Reported measurements

Task: give the experimental result for EuBa2Cu3O7 (orthorhombic 123).
Answer: unit cell c = 11.746 Å

Q: What unit cell has been measured for Ni2PSn (T5, Ni2PSn type)?
A: c = 5.094 Å.

Q: What unit cell has been measured for Cu2CdSiS4 (low-temperature, orthorhombic)?
A: a = 7.6 Å.

Task: give the experimental result for YbOBr (P4/nmm, PbFCl type).
Answer: unit cell c = 8.309 Å

Task: give the experimental result for Sn1.15S (film, herzenbergite, orthorhombic, Pbnm setting; film heated at 250 C, Sn/S by EDX).
Answer: unit cell a = 4.324 Å, b = 11.231 Å, c = 3.984 Å

Task: give the experimental result for AgGaGe5S12 (orthorhombic).
Answer: unit cell a = 11.839 Å, b = 22.631 Å, c = 6.877 Å

Q: What unit cell has been measured for Ca2Pb3(AsO4)3Cl (hedyphane)?
A: a = 10.14 Å, c = 7.185 Å.

Q: What unit cell has been measured for Na2Ca4Al10Si26O72(H2O)28 (stilbite)?
A: a = 13.64 Å, b = 18.24 Å, c = 11.27 Å.